Measured properties

Task: give the experimental result for Bi2FeVO7 (tetragonal).
Answer: band gap 2.2 eV

Q: What band gap has been measured for BaFBr (Eu2+-doped phosphor)?
A: 8.2 eV.

Q: What band gap has been measured for Cu2CdSnSe4?
A: 0.9 eV.

Task: give the experimental result for ZnSe (direct).
Answer: band gap 2.7 eV

Task: give the experimental result for Fe2O3 (hematite, n-type).
Answer: band gap 2.1 eV

Q: What band gap has been measured for Na2Ga2GeS6 (orthorhombic)?
A: 3.1 eV.

Task: give the experimental result for La3TaO7 (orthorhombic weberite).
Answer: band gap 4.6 eV

Q: What band gap has been measured for CsI?
A: 6.1 eV.

Task: give the experimental result for ZnSe (P63mc, wurtzite, direct, 4 K).
Answer: band gap 2.9 eV

Q: What band gap has been measured for Bi2FeCrO6 (solar cell absorber, gap depends on Fe/Cr ordering)?
A: 1.5 eV.

Q: What band gap has been measured for ZnSe (P63mc, wurtzite, direct, 4.2 K)?
A: 2.9 eV.

Q: What band gap has been measured for Ag3SbS3 (R3c, approximate)?
A: 1.9 eV.

Q: What band gap has been measured for Cd0.3Hg0.7Te?
A: 0.3 eV.

Task: give the experimental result for ZnS (direct, at zone centre, estimated for 0 K, 0 K).
Answer: band gap 3.8 eV

Task: give the experimental result for Si (0 K value of Varshni fit, 0 K).
Answer: band gap 1.2 eV

Task: give the experimental result for HgSe (zero-gap material).
Answer: band gap 0.0 eV

Task: give the experimental result for NiO (Fm-3m, NaCl type, approximate experimental value).
Answer: band gap 4.0 eV

Q: What band gap has been measured for InSb (lightly doped, 300 K)?
A: 0.2 eV.

Q: What band gap has been measured for SiC (R3m, 15R, indirect)?
A: 2.9 eV.

Q: What band gap has been measured for Mg2Sn (Fm-3m, antifluorite, 0 K)?
A: 0.3 eV.

Q: What band gap has been measured for CuGaS2 (I-42d, chalcopyrite, direct)?
A: 2.4 eV.

Q: What band gap has been measured for AlN (P63mc, wurtzite, 300 K)?
A: 6.1 eV.

Task: give the experimental result for CdTe (low temperature).
Answer: band gap 1.6 eV

Task: give the experimental result for CuAlS2 (approximate).
Answer: band gap 3.5 eV